Measured properties

| formula | defect level below the conduction band [meV], lab-measured |
|---|---|
| GaP (donor, for S) | 104.2 |